Measured properties

## CoBr2(H2O)6 (CoCl2·6H2O type, monoclinic)
Measured results
monoclinic angle β: 124 °

## Cs6Al2P4 (monoclinic)
Measured results
monoclinic angle β: 100.06 °

## K0.92Na0.08AlSi3O8 (high-temperature monoclinic alkali feldspar, heat-treated natural sample)
Measured results
monoclinic angle β: 116 °

## CuSeO3(H2O)2 (clinochalcomenite)
Measured results
monoclinic angle β: 97.27 °

## NaVO3 (monoclinic)
Measured results
monoclinic angle β: 104.2 °

## Na8Mn2(Ge2Se6)2 (monoclinic, 220 K)
Measured results
monoclinic angle β: 106.68 °

## KSnPS4 (100 K)
Measured results
monoclinic angle β: 127.35 °

## KAlSi3O8 (powder, high-temperature monoclinic alkali feldspar, synthetic)
Measured results
monoclinic angle β: 116.07 °